Experimental results

By experiment, one obtains for SiO2 (quartz, in the basal plane, 293 K) a Abbe number of 70.
Measurements on Ba(PO3)2 (amorphous, glass, e-line Abbe number) yield a Abbe number of 64.
Measurements on KBr (Fm-3m, rocksalt) yield a Abbe number of 34.
Measurements on CaCO3 (calcite, in the basal plane, 293 K) yield a Abbe number of 49.